Measured properties

In the laboratory, SrCaAlF7 shows a melting point of 775 °C.
In the laboratory, Al2Se3 shows a melting point of 950 °C.
In the laboratory, BaS3 (P-421m, tetragonal) shows a melting point of 554 °C.
In the laboratory, ScAlMgO4 (hexagonal) shows a melting point of 1900 °C.
According to lab measurements, O3 (solid) has a melting point of -192.5 °C.
In the laboratory, WB (tetragonal) shows a melting point of 2660 °C.
According to lab measurements, Pt0.947W0.053 (liquidus) has a melting point of 1845 °C.
According to lab measurements, P4S10 has a melting point of 285 °C.
According to lab measurements, YSi has a melting point of 1840 °C.
In the laboratory, LiLuF4 shows a melting point of 800 °C.
In the laboratory, Pt0.8481Ir0.1519 shows a melting point of 1787 °C.
In the laboratory, Ta2C (Mo2C type) shows a melting point of 3300 °C.
According to lab measurements, PbF4 (tetragonal) has a melting point of 600 °C.
According to lab measurements, Gd2SiO5 has a melting point of 1899 °C.
In the laboratory, Mg4GeO6 shows a melting point of 1497 °C.
In the laboratory, ScF3 (Pm-3m, ReO3 type) shows a melting point of 1552 °C.
According to lab measurements, Al2O3 (congruent) has a melting point of 2054 °C.
In the laboratory, SiBr2F2 shows a melting point of -66.9 °C.
In the laboratory, Li (bcc) shows a melting point of 180 °C.
According to lab measurements, CsAl2I7 has a melting point of 205 °C.
In the laboratory, N2 (solid) shows a melting point of -209 °C.
According to lab measurements, NpI3 has a melting point of 767 °C.
According to lab measurements, Pt0.826Rh0.174 (solid solution, 10 wt% Rh) has a melting point of 1850 °C.
According to lab measurements, LaBr3 (Ce-doped, approximate) has a melting point of 780 °C.